Reported measurements

[measured] Sb (freezing point): melting point = 630 °C
[measured] KN(NO2)2: melting point = 132 °C
[measured] Tl3BiCl6: melting point = 413 °C
[measured] Ta2Os3: melting point = 2500 °C
[measured] Al (99% purity): melting point = 660 °C
[measured] TiO1.985 (heated in air, oxygen-deficient): melting point = 1840 °C
[measured] Cs0.5K0.5 (melting minimum of continuous solid solution): melting point = -38 °C
[measured] Ho: melting point = 1460 °C
[measured] Tm(NO3)3(H2O)4: melting point = 90 °C
[measured] Ta0.8Mo0.2 (polycrystal, arc melted): melting point = 2880 °C
[measured] NaF: melting point = 986 °C
[measured] Au (IPTS 1948 scale, 1 atm): melting point = 1060 °C
[measured] MgBr2(H2O)6 (C2/m, monoclinic): melting point = 172 °C
[measured] PbO (Pca21, massicot, orthorhombic): melting point = 890 °C
[measured] Ni3Al (incongruent): melting point = 1400 °C
[measured] TmB66 (cubic): melting point = 2100 °C
[measured] Cu (hard-drawn high-conductivity copper): melting point = 1080 °C
[measured] Al2O3 (sapphire, lightly Ti-doped (Ti:sapphire)): melting point = 2050 °C
[measured] (NO)2S3O10: melting point = 143 °C
[measured] S (orthorhombic, rapidly heated, metastable): melting point = 113 °C
[measured] NaCl: melting point = 802 °C
[measured] SiO2 (α-cristobalite (high-temperature form)): melting point = 1710 °C
[measured] PbO (yellow lead oxide, sold as litharge): melting point = 888 °C
[measured] TiCo (Pm-3m, CsCl structure, congruent, assessed phase diagram): melting point = 1320 °C